Values from experiment

Experiment gives NiSe (at 580 nm, mäkinenite, R2, polished section) a reflectance of 50 %.
Experiments find that AgCl (at 52000 nm, residual-ray band) has a reflectance of 20 %.
Experiments find that Ni (at 420 nm) has a reflectance of 54 %.
Experiment gives CaTiSiO5 (at 546 nm, titanite, R2, higher principal reflectance of bireflectant section) a reflectance of 11 %.
Experiment gives FeS2 (Pa-3, at 546 nm, pyrite) a reflectance of 52 %.
Experiments find that Bi2S3 (at 400 nm, bismuthinite, natural mineral, unpolarised, mean of many measurements) has a reflectance of 43 %.
Experiment gives NaAlSi2O6(H2O) (at 22000 nm, analcime) a reflectance of 24 %.
Experiments find that Ag3AuTe2 (I4132, at 400 nm, petzite) has a reflectance of 45 %.
Experiment gives TiN0.4C0.6 (at 600 nm) a reflectance of 38 %.
Experiment gives FeCr2O4 (Fd-3m, at 600 nm, chromite) a reflectance of 12 %.
Experiment gives Ag2AsS2 (P2/c, at 640 nm, dervillite, average of R1 and R2) a reflectance of 21 %.
Experiment gives Al (at 12000 nm, polished, near-normal incidence) a reflectance of 97 %.
Experiments find that NiS2 (Pa-3, at 496 nm, pyrite type) has a reflectance of 27 %.
Experiments find that CaWO4 (I41/a, at 400 nm, scheelite, unpolarised, mean over many measurements of natural mineral) has a reflectance of 12 %.
Experiments find that Ti1.91Zr0.08Fe0.27Mg0.10Cr0.25Al0.07Ca0.12Si0.02O5 (at 580 nm, 30 um lunar mineral grain, optically isotropic section, composition from microprobe) has a reflectance of 16 %.
Experiment gives Ag2Te (P21/c, at 640 nm, hessite, R2 polarisation) a reflectance of 43 %.